Experimental results

Pr0.97Co4Sb9.52Ge2.61 (polycrystal, filled skutterudite, modified Curie-Weiss fit, 30-250 K only) by measurement -> Curie-Weiss temperature -27 K
MnCr2O4 (spinel) by measurement -> Curie-Weiss temperature -270 K
Gd2.675S4 (I-43d, 1.6e+20 carriers per cm³, Th3P4 type) by measurement -> Curie-Weiss temperature 16 K
Na2CoAlF7 by measurement -> Curie-Weiss temperature -107 K
La2LiOsO6 (P21/c, double perovskite) by measurement -> Curie-Weiss temperature -154 K
DyCrO3 (Pnma, Dy sublattice) by measurement -> Curie-Weiss temperature -1 K
Eu0.2Nd0.8O0.2N0.8 (Fm-3m, NaCl type) by measurement -> Curie-Weiss temperature -29 K
LiCo0.5Mn1.5O4 (spinel) by measurement -> Curie-Weiss temperature -240 K
CoFeF5(H2O)2 (powder, Curie-Weiss fit 80-296 K) by measurement -> Curie-Weiss temperature -56 K
DyAu2In (Fm-3m, L2_1 (Heusler)) by measurement -> Curie-Weiss temperature -5 K
EuHg2 (P6/mmm, AlB2 type) by measurement -> Curie-Weiss temperature 29 K
MnS2 (Pa-3) by measurement -> Curie-Weiss temperature -592 K
NdCoO3 (powder, fit below 250 K) by measurement -> Curie-Weiss temperature -51 K
LaCo0.95Mg0.05O3 by measurement -> Curie-Weiss temperature -252 K
NaO2 (Fm-3m, I (NaCl type, disordered), Curie-Weiss fit in phase I) by measurement -> Curie-Weiss temperature -31 K
Gd3Rh2 (polycrystal, tetragonal Y3Rh2 type) by measurement -> Curie-Weiss temperature 56 K